Experiment gives Ne (solid) a valence band width of 1.3 eV. Experiment gives Ar (solid) a valence band width of 1.7 eV.